Measurements on NaF yield a pressure derivative of the bulk modulus of 4.9.
By experiment, one obtains for Al2O3 (R-3c, α-Al2O3, adiabatic modulus, Hill average, 298 K) a pressure derivative of the bulk modulus of 4.4.
By experiment, one obtains for Ti2O3 (R-3c, α-Al2O3 type, adiabatic modulus, Hill average, 296 K) a pressure derivative of the bulk modulus of 4.1.
Measurements on Au (298 K) yield a pressure derivative of the bulk modulus of 6.4.
By experiment, one obtains for NaCl (298 K) a pressure derivative of the bulk modulus of 5.4.
Measurements on LiBr (Fm-3m, NaCl structure) yield a pressure derivative of the bulk modulus of 5.7.
Measurements on BaF2 (298 K) yield a pressure derivative of the bulk modulus of 5.1.
Measurements on Zr (isothermal) yield a pressure derivative of the bulk modulus of 3.1.
Measurements on NaBr (isothermal) yield a pressure derivative of the bulk modulus of 4.2.
By experiment, one obtains for InAs (F-43m, zincblende) a pressure derivative of the bulk modulus of 4.9.
Measurements on Ag (300 K) yield a pressure derivative of the bulk modulus of 6.2.
By experiment, one obtains for LiI (NaCl structure, from pressure derivatives of single-crystal elastic constants) a pressure derivative of the bulk modulus of 5.8.